Reported measurements

In the laboratory, ZnS (cubic, 298 K) shows a zone-centre TO phonon of 273 cm⁻¹.